Values from experiment

composition, source, diffusion prefactor D0 [cm²/s]
"Ta (true diffusion coefficient, free of surface effects, for H, 253 to 573 K)", experimental, 0.00044
"Fe0.745Mn0.255 (polycrystal, for Fe, 1263 to 1573 K)", experimental, 0.85
"Cd (P63/mmc, hcp, for Cd)", experimental, 0.18
"GaP (diffusion from A face, for Au, 1323 to 1523 K)", experimental, 8
"Ge (for Al, 1023 to 1123 K)", experimental, 160
"Cr0.0635Ni0.9365 (polycrystal, for Cr, 1223 to 1523 K)", experimental, 0.01
"Ti (polycrystal, β, for U)", experimental, 0.00051
"Bi2O3 (powder, in air, for Bi, 873 to 973 K)", experimental, 4.3e-06